Reported measurements

According to lab measurements, Ir has a Young's modulus of 517 GPa.
According to lab measurements, TiC (cubic) has a Young's modulus of 448 GPa.
According to lab measurements, Ni (fibre or wire) has a Young's modulus of 208 GPa.
According to lab measurements, Zr (P63/mmc, hcp, textured rod samples, along c, 1133 K) has a Young's modulus of 92 GPa.
According to lab measurements, Ni (quasi-isotropic, 298 K) has a Young's modulus of 212 GPa.
According to lab measurements, MgO (Fm-3m, periclase, rock salt type) has a Young's modulus of 303 GPa.
According to lab measurements, Al2O3 (polycrystal, extruded and sintered fibre, 1323 K) has a Young's modulus of 265 GPa.
In the laboratory, FeSi shows a Young's modulus of 310 GPa.
According to lab measurements, Ni has a Young's modulus of 220 GPa.
In the laboratory, Ti0.66Nb0.34 (polycrystal, cold-worked commercial wire, Cu removed, 4.2 K) shows a Young's modulus of 100 GPa.
In the laboratory, Pd (Fm-3m, fcc) shows a Young's modulus of 110 GPa.
In the laboratory, Fe (polycrystal, sheet) shows a Young's modulus of 192 GPa.
According to lab measurements, Al2O3 (polycrystal, fibres, extrapolated to zero porosity, 298 K) has a Young's modulus of 316 GPa.
According to lab measurements, Cu (120 K) has a Young's modulus of 136 GPa.
According to lab measurements, C (Fd-3m, diamond, along [011]) has a Young's modulus of 1160 GPa.
In the laboratory, Rb (bcc) shows a Young's modulus of 2.7 GPa.
In the laboratory, Be (approximate handbook value) shows a Young's modulus of 287 GPa.
According to lab measurements, Ta (polycrystal, annealed at 1400 C, 298 K) has a Young's modulus of 191 GPa.
According to lab measurements, SiC (ceramic, α, pressureless sintered, about 96-99% dense, with sintering additives) has a Young's modulus of 420 GPa.
According to lab measurements, HfC (Fm-3m, NaCl type) has a Young's modulus of 514 GPa.
According to lab measurements, Ta2Be17 (1533 K) has a Young's modulus of 179 GPa.
According to lab measurements, Au (Fm-3m, fcc, annealed, 293 K) has a Young's modulus of 79 GPa.
According to lab measurements, Ir (fcc, 298 K) has a Young's modulus of 513 GPa.
According to lab measurements, KAl3Si3O10(OH)2 (muscovite, isotropic mean value for mineral) has a Young's modulus of 79 GPa.